Values from experiment

In the laboratory, La2O3 (hP5) shows a unit cell of a = 3.94 Å.
According to lab measurements, Ca(UO2)2(PO4)2(H2O)6.5 (H5_10 type) has a unit cell of a = 6.99 Å, c = 8.44 Å.
According to lab measurements, CaCO3 (R-3c, calcite, natural red vein calcite, minor impurities) has a unit cell of a = 5.018 Å, c = 17.141 Å.
In the laboratory, Al2P6O18 shows a unit cell of a = 8.201 Å, b = 15.062 Å, c = 6.101 Å.
According to lab measurements, TbNiGe3 (SmNiGe3 type) has a unit cell of a = 21.496 Å, b = 4.058 Å, c = 4.054 Å.
In the laboratory, Fe4PrB4 (tetragonal) shows a unit cell of a = 7.1 Å, c = 27.4 Å.
According to lab measurements, (ZrO2)0.97(Y2O3)0.03 (P42/nmc, tetragonal, fluorite-type non-primitive cell, 1173 K) has a unit cell of a = 5.142 Å, c = 5.221 Å.
According to lab measurements, CaAlSiN3 (orthorhombic) has a unit cell of b = 5.651 Å.
According to lab measurements, Ca2B6O11(H2O)5 (colemanite) has a unit cell of a = 8.74 Å, b = 11.26 Å, c = 6.1 Å.
In the laboratory, HgBa2CuO4 (tetragonal) shows a unit cell of a = 3.86 Å, c = 9.5 Å.
According to lab measurements, NaZnPO4(H2O) (P6522, CZP) has a unit cell of a = 10.412 Å, c = 15.184 Å.
In the laboratory, Li1.091Mn0.424Ni0.242Co0.242O2 (R-3m, powder, layered alpha-NaFeO2 type, average hexagonal cell, Li2MnO3-type ordering present) shows a unit cell of a = 2.851 Å, c = 14.22 Å.
In the laboratory, Pr2Ru3Ge5 (U2Co3Si5 type) shows a unit cell of a = 9.933 Å, b = 12.47 Å, c = 5.846 Å.
According to lab measurements, PbSc3B (Pm-3m, antiperovskite) has a unit cell of a = 4.622 Å.
In the laboratory, Al4GeO8 shows a unit cell of a = 7.67 Å, b = 7.76 Å, c = 2.92 Å.
According to lab measurements, TmBaSrCu3O7 (multiphase sample) has a unit cell of a = 3.784 Å, b = 3.849 Å, c = 11.55 Å.
In the laboratory, FeAsS (arsenopyrite) shows a unit cell of a = 6.43 Å, b = 9.53 Å, c = 5.66 Å.
According to lab measurements, Ba3Sn0.87Bi2.13Se8 (orthorhombic) has a unit cell of a = 13.125 Å, b = 4.401 Å, c = 29.893 Å.
According to lab measurements, HgS (cubic cell) has a unit cell of a = 5.85 Å.
In the laboratory, CaWO4 (scheelite) shows a unit cell of a = 5.24 Å, c = 11.38 Å.
In the laboratory, PdF2 (P42/mnm, rutile type) shows a unit cell of a = 4.94 Å, c = 3.387 Å.
In the laboratory, MnCo2 (fcc, as-cast) shows a unit cell of a = 3.588 Å.
According to lab measurements, ZrSe3 (ZrSe3 type, monoclinic) has a unit cell of a = 5.41 Å, b = 3.77 Å, c = 9.45 Å.
According to lab measurements, Tc3Si (I-43m, Fe3Zn10 type) has a unit cell of a = 9.014 Å.
In the laboratory, NbGe0.67 (P63/mcm, Mn5Si3 type, possibly stabilised by carbon and oxygen impurities) shows a unit cell of a = 7.71 Å, c = 5.37 Å.
According to lab measurements, Ce2PbS4 (cubic) has a unit cell of a = 8.705 Å.
In the laboratory, LaCu0.56Sn2 (CeNiSi2 type) shows a unit cell of a = 4.53 Å, b = 18.34 Å, c = 4.46 Å.
According to lab measurements, In2S3 (β) has a unit cell of a = 10.72 Å.
In the laboratory, Pb6(SO4)F10 (pseudograndreefite, orthorhombic) shows a unit cell of a = 8.518 Å, b = 19.574 Å, c = 8.493 Å.
In the laboratory, BiK(PO3)4 (type III) shows a unit cell of a = 8.16 Å, b = 8.58 Å, c = 7.3 Å.
In the laboratory, Cu4Sn7S16 (polycrystal, rhombohedral, mechanically alloyed, spark plasma sintered at 600 C) shows a unit cell of a = 7.374 Å, c = 36.028 Å.
In the laboratory, Si (873 K) shows a unit cell of a = 5.439 Å.